compound, source, refractive index
CsCaCl3 (at 589 nm), lab-measured, 1.603
"Na5P3O10 (at 589 nm, β, greatest principal value)", lab-measured, 1.502
"Be2SiO4 (at 589 nm, phenacite, single value listed for anisotropic crystal)", lab-measured, 1.65
"(NH4)2UO2(SO4)2(H2O)2 (P21/c, middle principal value)", lab-measured, 1.535
"SiO2 (at 589 nm, α-tridymite, orthorhombic, middle principal value)", lab-measured, 1.469
"LiTaO3 (at 1000 nm, in the basal plane)", lab-measured, 2.139
"CaSO3(H2O)0.5 (Pbcn, at 589 nm, hannebachite, greatest principal value)", lab-measured, 1.634
"LiAlSi2O6(H2O) (at 589 nm, bikitaite, greatest principal value)", lab-measured, 1.523
"Pb2MoO5 (at 633 nm, along b)", lab-measured, 2.183
"RbAl(SO4)2(H2O)12 (at 589 nm, alum)", lab-measured, 1.4566
"ZrO2 (film, at 550 nm, sputtered film)", lab-measured, 2.05
"ZnS (film, at 550 nm, thermally evaporated)", lab-measured, 2.35